Laboratory data

When Al13.4Cr13.4Mo13.4Si13.4Ti13.4N33 (film, fcc M2N, deposited at -100 V bias) is measured, the Young's modulus is 325 GPa. Researchers measured Ni (polycrystal, quasistatic, commercial heat-exchanger material, 700 K) and found that its Young's modulus is 181 GPa. When W is measured, the Young's modulus is 389.6 GPa. When Ni (polycrystal, commercially pure low-carbon nickel, grade Ni201, 299 K) is measured, the Young's modulus is 207 GPa. When Al3Ni (whisker, along its axis, median) is measured, the Young's modulus is 138 GPa. Researchers measured SiC (ceramic, pressureless sintered, 3.10 g/cm3) and found that its Young's modulus is 418 GPa. When Mg (293 K) is measured, the Young's modulus is 43.1 GPa. Researchers measured Ni (99.7% purity, 473 K) and found that its Young's modulus is 210 GPa.